Reported measurements

## Fe7S8 (powder, monoclinic 4C pyrrhotite, for Fe, 11 K)
Measured results
ordered moment: 3.16 μB

## Fe0.47Rh0.53 (Pm-3m, powder, ordered CsCl type, approximate; ferromagnetic state above 60 C, for Fe)
Measured results
ordered moment: 3 μB

## La(Fe0.91Al0.09)13 (Fm-3c, NaZn13 type, FeI site, for Fe)
Measured results
ordered moment: 1.1 μB

## CeMnSi2 (Cmcm, TbFeSi2 type, for Mn)
Measured results
ordered moment: 2.24 μB

## Fe3Se4 (C2/m, powder, monoclinic, pseudo NiAs type, Fe(2) site, 4(i), for Fe, 4.2 K)
Measured results
ordered moment: 2.27 μB

## CrAs (Pnma, MnP type, double helical order, for Cr)
Measured results
ordered moment: 1.7 μB

## NiCr2S4 (monoclinic, for Ni)
Measured results
ordered moment: 1.3 μB

## Nd0.55Y0.45MnO3 (c component of cycloid only, for Mn, along c, 2 K)
Measured results
ordered moment: 1.8 μB

## Ho3Fe5O12 (Ia-3d, powder, garnet, tetrahedral d site, for Fe, 4.2 K)
Measured results
ordered moment: 4.26 μB

## Mn3Pd5 (Cmmm, powder, orthorhombic, one of two inequivalent Mn sites, for Mn)
Measured results
ordered moment: 4.2 μB

## Mn2Sb (P4/nmm, Cu2Sb (C38) type, B site, extrapolated to 0 K, for Mn, 0 K)
Measured results
ordered moment: 3.87 μB

## DyFeAl (P63/mmc, MgZn2 type, 6h site, antiparallel to Dy, for Fe)
Measured results
ordered moment: 0.5 μB

## ZnCr2Se4 (Fd-3m, for Cr, 4.2 K)
Measured results
ordered moment: 3 μB

## NiO (rock salt, for Ni)
Measured results
ordered moment: 2 μB

## Cr (Im-3m, bcc, antiferromagnetic, bulk, for Cr)
Measured results
ordered moment: 0.59 μB

## DyNiGe (Pnma, TiNiSi type, for Dy)
Measured results
ordered moment: 7.54 μB